Measured properties

Task: give the experimental result for Cu (whisker, along its axis).
Answer: Young's modulus 126 GPa

Task: give the experimental result for Al (fcc, maximum over crystal directions).
Answer: Young's modulus 76.1 GPa

Q: What Young's modulus has been measured for Au (291 K)?
A: 79.4 GPa.

Q: What Young's modulus has been measured for Nb4AlC3 (ceramic, highly textured sample, along c)?
A: 353 GPa.